Laboratory data

| formula | vacancy formation energy [eV], experimental |
|---|---|
| V (for V) | 2.1 |
| Cu (fcc, monovacancy) | 1.27 |
| Ni (Fm-3m, fcc) | 1.58 |
| Sn (I41/amd, white tin (tetragonal)) | 0.51 |